Q: What formation enthalpy has been measured for NaAlO2 (298 K)?
A: -1133.1 kJ/mol.